Reported measurements

formula, source, unit cell
"PbAs2S4 (I-43m, cubic, hydrothermally synthesised)", measured, a = 10.6 Å
"Ge3N4 (P63/m, β)", measured, "a = 8.028 Å, c = 3.077 Å"
"NH4Zr2(PO4)3 (P213, cubic, langbeinite type)", measured, a = 10.186 Å
"UB12 (Fm-3m, face-centered cubic)", measured, a = 7.477 Å
Cu3Au, measured, a = 3.745 Å
"Cu0.974Cd0.026 (Fm-3m, A1 (fcc), solubility limit)", measured, a = 3.635 Å
"IrU (B-centred monoclinic cell, Z = 16)", measured, "a = 7.271 Å, b = 10.578 Å, c = 8.511 Å"
VAl3 (tetragonal), measured, c = 8.322 Å
NaBO2 (hexagonal), measured, "a = 11.93 Å, c = 6.46 Å"
"ErFe4B (P6/mmm, CeCo4B type, 298 K)", measured, a = 5.047 Å
Yb3CrS6 (orthorhombic), measured, "a = 12.94 Å, b = 16.11 Å, c = 3.52 Å"
"SiI4 (Pa-3, cubic, DI_1 type)", measured, a = 11.9 Å
Sb2VO5 (stibivanite-2O), measured, "a = 17.916 Å, b = 4.79 Å, c = 5.509 Å"
"CuGaO2 (R-3m, delafossite)", measured, "a = 2.977 Å, c = 17.171 Å"
"SrW0.5Ni0.5O3 (tetragonal perovskite, cell of 1 formula unit)", measured, "a = 3.931 Å, c = 3.959 Å"
K2CaNi(NO2)6 (J2_1 or related type), measured, a = 10.34 Å
"Na0.9K0.1NbO3 (powder, Q, distorted perovskite)", measured, "a = 7.878 Å, b = 7.792 Å, c = 7.863 Å"
"SeNiO3 (powder, orthorhombic perovskite, 298 K)", measured, "a = 5.879 Å, b = 7.525 Å, c = 4.937 Å"
NiGeP2 (skutterudite), measured, a = 7.904 Å
YBa2Cu3O6.76 (polycrystal), measured, "a = 3.838 Å, b = 3.889 Å, c = 11.728 Å"
LiAl(NH2)4 (orthorhombic), measured, "a = 9.52 Å, b = 7.38 Å, c = 7.36 Å"
"AlB12 (γ, orthorhombic)", measured, "a = 16.6 Å, b = 17.5 Å, c = 10.2 Å"
CaSiO3(H2O) (suolunite), measured, "a = 11.15 Å, b = 19.67 Å, c = 6.08 Å"
YBa2Cu3O7 (orthorhombic), measured, "a = 3.83 Å, b = 3.89 Å, c = 11.71 Å"
"Cu2ZnGeS4 (reported as stannite, Cu/Zn disorder likely)", measured, c = 10.516 Å
Ti0.9V0.1C0.5H0.67 (fcc), measured, a = 4.296 Å
CaF2 (powder), measured, a = 5.462 Å
"Np (orthorhombic, 298 K)", measured, a = 4.72 Å
N (hexagonal), measured, "a = 4.04 Å, c = 6.6 Å"
"HfSiO4 (I41/amd, zircon)", measured, "a = 6.572 Å, c = 5.963 Å"
Ce0.8Pr0.2Al2, measured, a = 8.06 Å
CaSO3, measured, "a = 7.376 Å, b = 9.498 Å, c = 5.121 Å"